{"formula": "C (graphite, highly oriented pyrolytic graphite)", "source": "experimental", "density [g/cm³]": 2.3}
{"formula": "SiO2 (high quartz (hexagonal), phase stable at 573-870 C)", "source": "experimental", "density [g/cm³]": 2.533}
{"formula": "Na2U2O7 (clarkeite)", "source": "experimental", "density [g/cm³]": 6.39}
{"formula": "SiC (hexagonal or cubic)", "source": "experimental", "density [g/cm³]": 3.217}
{"formula": "Re3B (orthorhombic, theoretical density)", "source": "experimental", "density [g/cm³]": 19.36}
{"formula": "(Sb7Se8Br2)(Sb13Se16Br2)(AlBr4)8 (monoclinic, calculated from X-ray cell)", "source": "experimental", "density [g/cm³]": 4.3}
{"formula": "ZrLa2S5 (Pnma, orthorhombic)", "source": "experimental", "density [g/cm³]": 5.05}
{"formula": "BaAl2Si2O8 (celsian, monoclinic)", "source": "experimental", "density [g/cm³]": 3.4}